Experimental results

Fe (theoretical full density) | lab-measured | density 7.86 g/cm³
Li6BeF4ZrF8 | lab-measured | density 3.06 g/cm³
TaC | lab-measured | density 14.6 g/cm³
Ag2S (P21/c, acanthite) | lab-measured | density 7.2 g/cm³
CeO2 (approximate) | lab-measured | density 7.3 g/cm³
Sb2Te3 (R-3m, trigonal) | lab-measured | density 6.47 g/cm³
Ir (given as specific gravity) | lab-measured | density 22.65 g/cm³
LiBO2 (monoclinic, 298 K) | lab-measured | density 2.18 g/cm³
YAlO3 (doped with 0.7% Ce) | lab-measured | density 5.35 g/cm³
LiN3 (298 K) | lab-measured | density 1.83 g/cm³
CaSr(VO3)2(OH)2(H2O) (metadelrioite, measured specific gravity) | lab-measured | density 4.3 g/cm³
Ca4Al2O7(H2O)19 | lab-measured | density 1.8 g/cm³
BaLu2S4 (Pnma, CaFe2O4 type) | lab-measured | density 5.99 g/cm³
Na3P (P63/mmc, hexagonal, calculated from crystal structure) | lab-measured | density 1.74 g/cm³
Ag7PbP3S12 (monoclinic, calculated from X-ray cell, 298 K) | lab-measured | density 4.865 g/cm³
CaMg(CO3)2 (dolomite, printed as specific gravity) | lab-measured | density 2.85 g/cm³
GaSb (F-43m, sphalerite) | lab-measured | density 5.66 g/cm³
ZrNI (Pmmn, powder, FeOCl type, X-ray density) | lab-measured | density 5.31 g/cm³
Mg2Al14O23 (spinel, synthetic, given as specific gravity) | lab-measured | density 3.61 g/cm³
Pt2Si (α, ZrH2 type, at 34 at.% Si) | lab-measured | density 15.196 g/cm³
NaMnSi2O6 (C2/c, namansilite (pyroxene)) | lab-measured | density 3.61 g/cm³
LaMnO3 | lab-measured | density 6.84 g/cm³
Pd2As (P-62m, β, Fe2P type (C22)) | lab-measured | density 10.44 g/cm³
CuO (tenorite, synthetic) | lab-measured | density 6.45 g/cm³